Laboratory data

As measured, ZrI2 (298 K) is found to have a formation enthalpy of -62 kcal/mol. As measured, AlO(OH) (γ, boehmite, 298 K) is found to have a formation enthalpy of -236 kcal/mol. KOH was studied experimentally, and its formation enthalpy equals -103 kcal/mol. As measured, Pb(ReO4)2(H2O)2 (298 K) is found to have a formation enthalpy of -534 kcal/mol.